Measured properties

Experiment gives Sn (solid at melting point, 505.08 K) a density of 7.2 g/cm³.

Experiments find that BiOCl (printed as specific gravity) has a density of 7.7 g/cm³.

Experiment gives TiB2 (pore-free) a density of 4.5 g/cm³.

Experiment gives U (approximate, 293 K) a density of 19 g/cm³.

Experiment gives HgS (metacinnabar) a density of 7.7 g/cm³.

Experiment gives CaAl2Si2O8(H2O)4 (gismondine, approximate value) a density of 2.2 g/cm³.

Experiments find that Ce2O3 has a density of 6.9 g/cm³.

Experiment gives Ga (α, orthorhombic, 293 K) a density of 5.9 g/cm³.

Experiment gives PuS (theoretical (full) density) a density of 11 g/cm³.

Experiments find that Cs2LiYCl6 (Pr-doped) has a density of 3.3 g/cm³.

Experiments find that PuO (X-ray density from lattice constant) has a density of 14 g/cm³.

Experiments find that Pr (hex) has a density of 6.8 g/cm³.

Experiment gives Pb2Cu5(UO2)2(SeO3)6(OH)6(H2O)2 (demesmaekerite, directly measured) a density of 5.3 g/cm³.

Experiments find that SrH2 (distorted PbCl2 type) has a density of 3.3 g/cm³.

Experiments find that BaTiO3 (powder, tetragonal, X-ray density) has a density of 6 g/cm³.

Experiments find that Sc (α, 293 K) has a density of 3 g/cm³.